Reported measurements

## Ru (P63/mmc, hcp, 173 K)
Measured results
elastic constant C66: 191.3 GPa

## ZrSiO4 (I41/amd, zircon)
Measured results
elastic constant C66: 48.2 GPa

## BeO (hexagonal)
Measured results
elastic constant C66: 167 GPa

## In (tetragonal)
Measured results
elastic constant C66: 12 GPa

## CdGeAs2 (I-42d, chalcopyrite, 290 K)
Measured results
elastic constant C66: 40.8 GPa

## Fe2SiO4 (fayalite, 440 K)
Measured results
elastic constant C66: 54.59 GPa

## TeO2 (P41212, paratellurite)
Measured results
elastic constant C66: 65.9 GPa

## Mn2SiO4 (olivine, 298 K)
Measured results
elastic constant C66: 57.8 GPa

## Mg2SiO4 (forsterite)
Measured results
elastic constant C66: 80.6 GPa

## Pb(Mg0.2333Nb0.4667Ti0.3)O3
Measured results
elastic constant C66: 28.7 GPa

## LiNbO3 (R3c)
Measured results
elastic constant C66: 75 GPa

## Al2SiO4F2 (topaz)
Measured results
elastic constant C66: 130.4 GPa

## Sn (white, 77 K)
Measured results
elastic constant C66: 27.81 GPa

## AlPO4
Measured results
elastic constant C66: 30.56 GPa

## FeSiO3 (ferrosilite, orthorhombic pyroxene, 298 K)
Measured results
elastic constant C66: 49 GPa

## LiNbO3 (constant electric field)
Measured results
elastic constant C66: 75 GPa

## CaMoO4 (powellite, 298 K)
Measured results
elastic constant C66: 45.8 GPa

## Mg1.8Fe0.2SiO4 (olivine, 700 K)
Measured results
elastic constant C66: 71.73 GPa

## Ba2NaNb5O15 (constant electric field)
Measured results
elastic constant C66: 76 GPa

## KMg3AlSi3O10(OH)2 (phlogopite, natural crystal, monoclinic treated as hexagonal, 298 K)
Measured results
elastic constant C66: 73.3 GPa

## Zn (hexagonal, 298 K)
Measured results
elastic constant C66: 63.6 GPa

## PbMoO4 (I41/a, 298 K)
Measured results
elastic constant C66: 33.7 GPa

## Os
Measured results
elastic constant C66: 268 GPa

## KAlSi3O8 (monoclinic, monoclinic, unique axis along z)
Measured results
elastic constant C66: 23.8 GPa

## RbH2PO4 (I-42d, tetragonal, 293 K)
Measured results
elastic constant C66: 3.58 GPa

## HgS (300 K)
Measured results
elastic constant C66: 13 GPa

## SrMoO4
Measured results
elastic constant C66: 47.55 GPa

## Cd (hexagonal, 298 K)
Measured results
elastic constant C66: 37.5 GPa

## FeSO4(H2O)7 (monoclinic, monoclinic, unique axis along z)
Measured results
elastic constant C66: 5.6 GPa

## Na0.396K0.005Mg0.537Ca0.550Fe0.072Cr0.022Ti0.007Mn0.001Al0.433Si1.971O6 (omphacite, hydrous, ~710 ppm water, 298 K)
Measured results
elastic constant C66: 76 GPa

## TeO2 (paratellurite, 298 K)
Measured results
elastic constant C66: 65.9 GPa

## FeSO4(H2O)7 (monoclinic, 298 K)
Measured results
elastic constant C66: 9.6 GPa